formula	resistivity (experimental) [μΩ cm]
Cu0.903Zn0.097 (polycrystal, 400 K)	4.63
Ga (orthorhombic, along c, 273.15 K)	48
Yb (fcc, 293 K)	30
Gd (293 K)	134.2
W (film)	8
La (hexagonal close packed, 298 K)	56
Fe0.052Ni0.948 (5 wt% Fe, 400 K)	16.1
Mg (P63/mmc, hcp, 273 to 293 K)	4.46
ZrC (773 K)	97
SN (conductivity along chain axis, before bromination, along b, 298 K)	625
Cu	1.6
Co49Fe49V2	26
Re (hcp, 273 K)	19.14
Hg (solid, along c, 227.7 K)	17.7
Sb (conductivity, 194 K)	28.03
CrSi (cubic)	129
Na (DC)	4.2
Cu	1.53
C (graphite, conductivity, HOPG, in the basal plane, 298 K)	40
Cr (printed as conductivity)	12.6
Ag (bulk)	1.63
Cu0.8857Mn0.1036Sn0.0107 (composition converted from wt%)	32
Fe	9.66
Cu (hard-drawn, commercial purity, 293 K)	1.771